Measured properties

According to lab measurements, Fe2(MoO4)3 (powder, against alpha-Fe; sample also contains excess MoO3, for Fe, 298 K) has an isomer shift of 0.41 mm/s.
According to lab measurements, EuO (Eu2+, against Eu2O3, for Eu, 4 K) has an isomer shift of -12 mm/s.
In the laboratory, Fe3Fe2Si3O12 (Ia-3d, garnet, relative to Fe; octahedral Fe3+; quenched from 9.7 GPa, 1100 C, for Fe, 298 K) shows an isomer shift of 0.36 mm/s.
According to lab measurements, Y3Fe5O12 (Ia-3d, powder, garnet, against α-Fe at room temperature; tetrahedral (d) site, for Fe, 298 K) has an isomer shift of 0.13 mm/s.
According to lab measurements, Fe3B (powder, tetragonal, against alpha-Fe; site 3 (21.2 T); component in ball-milled powder mixture, for Fe, 298 K) has an isomer shift of 0.09 mm/s.
In the laboratory, Te2O4(HNO3) (against 125I/Cu, for Te, 80 K) shows an isomer shift of 0.89 mm/s.
According to lab measurements, Eu0.2WO3 (relative to EuF3, for Eu, 80 K) has an isomer shift of 0.03 mm/s.
In the laboratory, Fe3O4 (Fd-3m, spinel, against BaSnO3; 1-2% Sn dopant on octahedral sites, for Sn, 298 K) shows an isomer shift of 0.27 mm/s.
In the laboratory, ZnS (P63mc, wurtzite, 1-5% Fe impurity, doublet, relative to metallic iron, for Fe, 300 K) shows an isomer shift of 0.69 mm/s.
In the laboratory, Zn (relative to alpha-Fe; dilute 57Fe source atoms in this host, sign converted to absorber convention, for Fe, 298 K) shows an isomer shift of 0.53 mm/s.
According to lab measurements, Fe(OH)3 (relative to sodium nitroprusside (SNP), for Fe) has an isomer shift of 0.59 mm/s.
In the laboratory, FeSiF6(H2O)6 (relative to iron metal at 290 K, for Fe, 77 K) shows an isomer shift of 1.4 mm/s.